Measured properties

Al2S3 | measured | band gap 4.1 eV
AgCl (Fm-3m, NaCl-type, indirect, optical absorption) | measured | band gap 3.25 eV
SiC (P63mc, 6H, indirect, polarisation average, 298 K) | measured | band gap 2.86 eV
SiC (P63mc, 6H, indirect, exciton energy gap (exciton binding energy not added), low temperature, optical absorption and luminescence) | measured | band gap 3.02 eV
ZnSe (F-43m, zincblende, 298 K) | measured | band gap 2.7 eV
Rh2O3 (Rh2O3(III)) | measured | band gap 1.2 eV
AgGaSe2 | measured | band gap 1.66 eV
IrSn1.5Se1.5 (skutterudite) | measured | band gap 1.24 eV
P (Cmce, black phosphorus, bulk) | measured | band gap 0.3 eV
Pb0.88Sn0.12Te (approximate value, 77 K) | measured | band gap 0.14 eV
B (R-3m, beta-rhombohedral, thermal gap from intrinsic conduction, p-type zone-melted crystal, resistivity versus temperature) | measured | band gap 1.35 eV
Be0.1Zn0.9O (P63mc, film, wurtzite) | measured | band gap 3.53 eV
GeS (orthorhombic) | measured | band gap 1.8 eV
InN (P63mc, wurtzite, 298 K) | measured | band gap 0.75 eV
SiC (6H, approximate value) | measured | band gap 3.0 eV
InAs0.79Sb0.21 (300 K) | measured | band gap 0.22 eV
LiIO3 (298 K) | measured | band gap 4.0 eV
Si (thermal gap from intrinsic carrier density, free-electron masses assumed, Hall effect and conductivity) | measured | band gap 1.12 eV
SiC (4H, indirect) | measured | band gap 3.27 eV
Y2Ta2O5N2 (approximate value) | measured | band gap 2.2 eV
CoTiO3 | measured | band gap 2.28 eV
BaS (Fm-3m, NaCl type, indirect, X conduction band to Gamma valence band, 2 K) | measured | band gap 3.81 eV
Ga0.27In0.73As0.60P0.40 | measured | band gap 0.95 eV
Sm2Ti2S2O5 | measured | band gap 2.1 eV